Measured properties

Experiment gives Ca4(ClO4)2(OH)6(H2O)12 (at 589 nm, middle principal value) a refractive index of 1.499.
Experiments find that KCl (at 3400 nm) has a refractive index of 1.47.
Experiments find that BaB2O4 (at 266 nm, β, in the basal plane, 293 K) has a refractive index of 1.78.
Experiment gives Mg6Cr2(CO3)(OH)16(H2O)4 (at 589 nm, stichtite, least principal value) a refractive index of 1.516.
Experiment gives Al(SO4)(OH)(H2O)5 (P21/c, at 589 nm, jurbanite, greatest principal value) a refractive index of 1.483.
Experiments find that As2Se3 (amorphous, at 8000 nm) has a refractive index of 2.784.
Experiment gives KCl (at 5000 nm, sylvite) a refractive index of 1.47.
Experiment gives Al2Si2O5(OH)4 (at 589 nm, kaolinite, least principal value) a refractive index of 1.559.
Experiments find that GaAs (typical approximate value) has a refractive index of 3.47.
Experiments find that Fe2O3 (at 671 nm, α, along c) has a refractive index of 2.78.
Experiments find that BaCO3 (Pnma, at 589 nm, witherite, aragonite type, vibration along a, greatest principal value) has a refractive index of 1.677.
Experiments find that C (Fd-3m, at 589 nm, diamond, approximate average for gem material) has a refractive index of 2.42.